Values from experiment

- Cd (isothermal, 80 K): bulk modulus (measured) 50.9 GPa
- AgSbTe2: bulk modulus (measured) 45 GPa
- Fe2SiO4 (Fd-3m, γ, spinel, adiabatic): bulk modulus (measured) 193 GPa
- SiO2 (stishovite, isothermal): bulk modulus (measured) 313 GPa
- TlCl (Pm-3m): bulk modulus (measured) 23.6 GPa
- Li: bulk modulus (measured) 13.62 GPa
- Cu (Fm-3m): bulk modulus (measured) 137.8 GPa
- Mg (P63/mmc, hcp, self-consistent average of single-crystal elastic constants, 298 K): bulk modulus (measured) 35.5 GPa
- Ba (Im-3m, bcc, 293 K): bulk modulus (measured) 9.76 GPa
- BeO (P63mc, wurtzite): bulk modulus (measured) 249 GPa
- FeCO3 (isothermal, K' fixed at 4.0): bulk modulus (measured) 117 GPa
- Fe2SiO4 (Pnma, powder, fayalite): bulk modulus (measured) 123.9 GPa
- Sn: bulk modulus (measured) 52.44 GPa
- Ag0.9647Zn0.0353: bulk modulus (measured) 101.4 GPa
- Tl2Ba2CaCu2O8 (adiabatic): bulk modulus (measured) 120 GPa
- Ge (Fd-3m, diamond, 298 K): bulk modulus (measured) 77.2 GPa
- FeO (wüstite, 298 K): bulk modulus (measured) 150 GPa
- GaAs (77 K): bulk modulus (measured) 76.9 GPa
- Al2O3 (R-3c, sapphire (corundum), adiabatic, 298 K): bulk modulus (measured) 251.7 GPa
- MgO (Fm-3m, rock salt, from stiffness constants): bulk modulus (measured) 153.3 GPa
- KCl0.832Br0.168 (Fm-3m, rock salt, adiabatic, from single-crystal constants, 298 K): bulk modulus (measured) 17.67 GPa
- TiC (polycrystal, cubic, polycrystal average from single-crystal data, 293 K): bulk modulus (measured) 242 GPa
- SiO2 (P42/mnm, stishovite, K' refined as 1.7): bulk modulus (measured) 313 GPa
- Mg0.8Fe0.2SiO3 (orthorhombic pyroxene, adiabatic, 298 K): bulk modulus (measured) 103.5 GPa
- Mg (polycrystal, hcp): bulk modulus (measured) 35.4 GPa
- In (tetragonal, Reuss value from single-crystal elastic constants, 298 K): bulk modulus (measured) 41.6 GPa
- Cu (Fm-3m, fcc): bulk modulus (measured) 134 GPa
- PbTe (from single-crystal elastic constants, 100 K): bulk modulus (measured) 44.1 GPa
- Fe2SiO4 (γ, adiabatic, 298 K): bulk modulus (measured) 193 GPa
- Ba8Ge43 (clathrate, 298 K): bulk modulus (measured) 52.8 GPa
- SiO2 (stishovite, isothermal): bulk modulus (measured) 314 GPa
- Bi (measurement temperature between 1 and 300 K): bulk modulus (measured) 31.5 GPa